Values from experiment

compound	cohesive energy (measured) [kJ/mol]
Na (atomisation enthalpy)	107
Co (atomization enthalpy at 0 K, 0 K)	427
B10H14 (standard enthalpy of atomisation, 298 K)	8719.3
Yb (atomisation enthalpy at 298 K, 298 K)	152.09